CdO is known to have a band gap of about 0.84 eV.

CdS (wurtzite)'s band gap is 2.42 eV.